Experimental results

Si (with PtSi) by measurement -> Schottky barrier for electrons 0.85 eV